Values from experiment

CsBr (298 K) by measurement -> formation enthalpy -94.3 kcal/mol
NaMnCl3 (298 K) by measurement -> formation enthalpy -214.5 kcal/mol
GeO2 (tetragonal, 298 K) by measurement -> formation enthalpy -138.6 kcal/mol
Cr2O3 (R-3c, corundum, 298 K) by measurement -> formation enthalpy -273 kcal/mol
AgNCO by measurement -> formation enthalpy -21.2 kcal/mol
SrAl2O4 (298 K) by measurement -> formation enthalpy -554.98 kcal/mol
LiAlSi2O6 (β-spodumene, 298 K) by measurement -> formation enthalpy -722.5 kcal/mol
NiWO4 (298 K) by measurement -> formation enthalpy -270.9 kcal/mol
K2Si2O5 (crystalline, from the elements, 298 K) by measurement -> formation enthalpy -593.5 kcal/mol
InAs (298 K) by measurement -> formation enthalpy -13.8 kcal/mol
AgSCN by measurement -> formation enthalpy 21.8 kcal/mol
Fe(OH)3 (amorphous, 298 K) by measurement -> formation enthalpy -196.7 kcal/mol
FeTiO3 (ilmenite, 298 K) by measurement -> formation enthalpy -295.6 kcal/mol
Al2Si2O5(OH)4 (halloysite, 298 K) by measurement -> formation enthalpy -979.5 kcal/mol
AlO(OH) (γ, boehmite, 298 K) by measurement -> formation enthalpy -236.09 kcal/mol
KCl (298 K) by measurement -> formation enthalpy -105.7 kcal/mol